Values from experiment

composition, source, diffusion prefactor D0 [cm²/s]
"In (for In, along a, 312 to 417 K)", experimental, 3.7
"PbSe (near congruently subliming composition, for Se, 923 to 1123 K)", experimental, 2.1e-05
"CaMgSi2O6 (diopside, for O, along c, 973 to 1523 K)", experimental, 1.5e-06
GaAs (for Sn), experimental, 0.038